Measured properties

As measured, GaSb (F-43m, 1e+16 carriers per cm³, zincblende, p-type, 78 K) is found to have a hole mobility of 6000 cm²/(V s).